Reported measurements

Task: give the experimental result for FeTiO3 (ilmenite, for Fe, 4.2 K).
Answer: quadrupole splitting 1.42 mm/s

Q: What quadrupole splitting has been measured for Be3Al2Si6O18 (P6/mcc, powder, beryl (emerald), dilute Fe2+ impurity at Al site, natural Bahia emerald, for Fe, 298 K)?
A: 2.69 mm/s.

Task: give the experimental result for Gd1.1Fe4B4 (minority phase in multiphase sample, for Fe, 300 K).
Answer: quadrupole splitting 0.56 mm/s

Q: What quadrupole splitting has been measured for Fe0.9O (Fe2+ site B, for Fe, 297 K)?
A: 0.78 mm/s.

Task: give the experimental result for Eu2FeNbO7 (powder, distorted pyrochlore, outer doublet, one of three Fe sites, for Fe, 298 K).
Answer: quadrupole splitting 2.22 mm/s

Task: give the experimental result for KAu(CN)4 (liquid helium temperature, for Au).
Answer: quadrupole splitting 6.9 mm/s

Task: give the experimental result for Fe3(PO4)2(H2O)8 (Fe site 1, for Fe, 80 K).
Answer: quadrupole splitting 2.59 mm/s

Q: What quadrupole splitting has been measured for Fe3(OH)6Cl (green rust GR1, Fe(II) doublet D1, for Fe, 20 K)?
A: 2.89 mm/s.

Q: What quadrupole splitting has been measured for KAu(CN)2 (for Au, 4.2 K)?
A: 9.8 mm/s.

Task: give the experimental result for Sc2Fe3Si5 (P4/mnc, 4d site, negative sign, for Fe).
Answer: quadrupole splitting 0.37 mm/s

Q: What quadrupole splitting has been measured for Ga13.3Te81.7Fe5 (amorphous, rapidly quenched, for Fe, 298 K)?
A: 0.39 mm/s.

Q: What quadrupole splitting has been measured for RuEu1.5Ce0.5Sr2Cu2O10 (I4/mmm, powder, Ru-1222, tetragonal, oxygen-deficient, O10-delta, for Eu)?
A: 1.84 mm/s.

Task: give the experimental result for Fe1.5Cr1.5O4 (Fd-3m, spinel, tetrahedral Fe2+, for Fe, 298 K).
Answer: quadrupole splitting 0.316 mm/s

Task: give the experimental result for Nd3Fe24.5Cr4.5 (Fe site group 5 of 5, for Fe, 4.2 K).
Answer: quadrupole splitting 0.32 mm/s

Q: What quadrupole splitting has been measured for KAl3Si3O10(OH)2 (muscovite, Fe3+ impurity, typical value, for Fe, 298 K)?
A: 0.72 mm/s.

Task: give the experimental result for K2NpO4 (for Np, 4.2 K).
Answer: quadrupole splitting 18 mm/s

Q: What quadrupole splitting has been measured for FeS2 (Pa-3, powder, pyrite, mineral in coal, gamma-irradiated 1800 Gy, for Fe, 90 K)?
A: 0.62 mm/s.

Task: give the experimental result for FeTiO3 (R-3, ilmenite, ilmenite component in lunar rock, for Fe, 295 K).
Answer: quadrupole splitting 0.7 mm/s

Q: What quadrupole splitting has been measured for Fe2Mo (phase in crystallised Fe72Ni4Mo6B16Si2 glass, for Fe, 298 K)?
A: 0.44 mm/s.

Q: What quadrupole splitting has been measured for Fe20Si13O44(OH)11 (deerite, site B, octahedral Fe3+, for Fe, 298 K)?
A: 0.59 mm/s.

Q: What quadrupole splitting has been measured for FeZn10 (P63mc, delta, site B, nominal composition, for Fe, 300 K)?
A: 0.216 mm/s.

Task: give the experimental result for TeVO4 (alpha, for Te, 80 K).
Answer: quadrupole splitting 6.04 mm/s

Q: What quadrupole splitting has been measured for USn3 (powder, for Sn)?
A: 1.38 mm/s.

Task: give the experimental result for SnBrF (for Sn, 80 K).
Answer: quadrupole splitting 0.96 mm/s